Researchers measured Fe9O3(Si6O17)(OH)5 (P21/c, deerite, vs alpha-Fe; Fe3+ doublet with splitting 0.80; natural sample, minor Mg, Al, for Fe, 77 K) and found that its isomer shift is 0.59 mm/s.

When Na2Fe(CN)5NO(H2O)2 (against 57Co/Cu source, for Fe) is measured, the isomer shift is -0.4844 mm/s.